Reported measurements

Experiments find that Al (673 K) has a thermal conductivity of 226 W/(m K).
Experiment gives Cu (electrolytic tough pitch copper, 298 K) a thermal conductivity of 388 W/(m K).
Experiment gives TiO2 (P42/mnm, rutile, in the basal plane, 12 K) a thermal conductivity of 1700 W/(m K).
Experiment gives Ir (273 K) a thermal conductivity of 149 W/(m K).